Laboratory data

By experiment, one obtains for Mo (bcc, calorimetric, 0 K) a Debye temperature of 459 K. By experiment, one obtains for LaNi3Cu2 (polycrystal, calorimetric) a Debye temperature of 349.3 K. By experiment, one obtains for Ga (rhombic, from data near half the Debye temperature, calorimetric) a Debye temperature of 240 K. By experiment, one obtains for MnO (Fm-3m, rock salt, Hill average from single-crystal constants, elastic, 280 K) a Debye temperature of 536.8 K.